Measurements on UBC (UBC type (oC12), for B-B) yield a bond length of 1.87 Å. Measurements on BaVS3 (intrachain V-V distance along c, for V-V) yield a bond length of 2.805 Å. By experiment, one obtains for Pd (Fm-3m, fcc, for Pd-Pd) a bond length of 2.73 Å. By experiment, one obtains for Tl0.96Ba2Nd0.2Ca0.8Cu2O6.86 (mixed Ca/Nd site, for Ca/Nd-O) a bond length of 2.471 Å. Measurements on Ni (Fm-3m, fcc, listed as atomic diameter, for Ni-Ni) yield a bond length of 2.491 Å. Measurements on ReO3 (Pm-3m, ReO3 type, for Re-O) yield a bond length of 1.867 Å. By experiment, one obtains for LaOBr (to four Br in same layer, for La-Br) a bond length of 3.29 Å. By experiment, one obtains for MgSe (for Mg-Se) a bond length of 2.726 Å.